{"formula": "Ni (Fm-3m, fcc)", "source": "measured", "Debye temperature [K]": 375}
{"formula": "LiTaO3 (R3c, tantalum-rich crystal, calorimetric, 4 to 10 K)", "source": "measured", "Debye temperature [K]": 487}
{"formula": "Ni (calorimetric)", "source": "measured", "Debye temperature [K]": 427}
{"formula": "Re (P63/mmc, hcp)", "source": "measured", "Debye temperature [K]": 415}
{"formula": "Na (Im-3m, bcc, from low-temperature heat capacity, calorimetric)", "source": "measured", "Debye temperature [K]": 157}
{"formula": "ZnSiAs2 (I-42d, chalcopyrite, extrapolated to 0 K, calorimetric)", "source": "measured", "Debye temperature [K]": 346.6}
{"formula": "GaAs (zincblende, 300 K)", "source": "measured", "Debye temperature [K]": 344}
{"formula": "Ag (from room-temperature elastic data, elastic)", "source": "measured", "Debye temperature [K]": 214}
{"formula": "Pb (from electrical resistivity, resistivity)", "source": "measured", "Debye temperature [K]": 86}
{"formula": "Si (approximate value)", "source": "measured", "Debye temperature [K]": 625}
{"formula": "LiCl (Fm-3m, rock salt, Hill average of measured single-crystal constants, elastic, 300 K)", "source": "measured", "Debye temperature [K]": 398.3}
{"formula": "Cu (Debye fit near T/theta = 0.3, calorimetric)", "source": "measured", "Debye temperature [K]": 310}
{"formula": "Na (from electrical resistivity, resistivity)", "source": "measured", "Debye temperature [K]": 202}
{"formula": "Ni75Al19Nb6 (Leibfried method, elastic)", "source": "measured", "Debye temperature [K]": 464}
{"formula": "Ag (approximate, rounded value)", "source": "measured", "Debye temperature [K]": 220}
{"formula": "ZnS (F-43m, zincblende, low-temperature limit, calorimetric)", "source": "measured", "Debye temperature [K]": 339}
{"formula": "TiB2", "source": "measured", "Debye temperature [K]": 842}
{"formula": "Zr0.92Y0.16O2.08 (Fm-3m, fluorite, Hill average of single-crystal elastic constants, elastic, 298 K)", "source": "measured", "Debye temperature [K]": 552.2}
{"formula": "RbMnF3 (Pm-3m, perovskite (cubic), from room-temperature elastic constants, Hill average, elastic, 300 K)", "source": "measured", "Debye temperature [K]": 376.7}
{"formula": "Pb (Fm-3m, fcc, approximate, calorimetric)", "source": "measured", "Debye temperature [K]": 88}